- URu2Si2 (I4/mmm): unit cell (experimental) a = 4.13 Å, c = 9.57 Å
- K0.3MoO3 (blue bronze): unit cell (experimental) a = 18.259 Å, b = 7.55 Å, c = 9.861 Å
- Tc6Zr (I-43m, A12): unit cell (experimental) a = 9.636 Å
- SmCu4Ag (F-43m, powder, AuBe5 type): unit cell (experimental) a = 7.186 Å
- Bi10.1Co15.9O40 (I23, powder, gamma-Bi2O3 type (bcc), oxygen content nominal, 40-delta with delta undetermined): unit cell (experimental) a = 10.138 Å
- Ne (fcc, isotope Ne-20, extrapolated from 2.5 K to 0 K, 0 K): unit cell (experimental) a = 4.464 Å
- ZnIn2S4 (polytype XII_b): unit cell (experimental) c = 148.08 Å
- GaAs0.1Sb0.9 (homogeneously melted and annealed): unit cell (experimental) a = 6.05 Å
- Ca11(SiO4)4O2S (I-4m2, jasmundite): unit cell (experimental) a = 10.461 Å, c = 8.813 Å
- BiB3O6 (α): unit cell (experimental) a = 7.116 Å, b = 4.993 Å, c = 6.508 Å
- K2U6O19(H2O)11 (compreignacite): unit cell (experimental) a = 7.16 Å, b = 12.14 Å, c = 14.88 Å
- Re (P63/mmc, hcp, 298 K): unit cell (experimental) a = 2.75 Å
- MgAl22O34 (P63/mmc, beta alumina): unit cell (experimental) a = 5.56 Å, c = 22.55 Å
- K (Im-3m, bcc, 300 K): unit cell (experimental) a = 5.33 Å
- YBa1.3La0.7Cu2.3Ni0.7O7.33 (powder, tetragonal, small amount of second phase present): unit cell (experimental) a = 3.863 Å, c = 11.592 Å
- FeSbSe (arsenopyrite type, 298 K): unit cell (experimental) a = 6.24 Å, b = 6.18 Å, c = 6.27 Å
- Na2ZrO3 (monoclinic Li2SnO3 type): unit cell (experimental) a = 5.6 Å, b = 9.7 Å
- In (I4/mmm, A6 (tetragonal)): unit cell (experimental) a = 3.248 Å, c = 4.946 Å
- Si0.9V3C0.1 (Pm-3n, A15): unit cell (experimental) a = 4.723 Å
- AgI (γ): unit cell (experimental) a = 6.498 Å
- ThPt4Ge12 (Im-3, filled skutterudite): unit cell (experimental) a = 8.592 Å
- K1.75Pt(CN)4(H2O)1.5 (triclinic, Delaunay-reduced cell): unit cell (experimental) a = 10.36 Å, b = 11.832 Å, c = 9.303 Å
- Ba1.8Mo6Se6 (hexagonal): unit cell (experimental) a = 9.05 Å
- BaSm2S4 (CaFe2O4 type): unit cell (experimental) a = 12.24 Å, b = 14.73 Å, c = 4.12 Å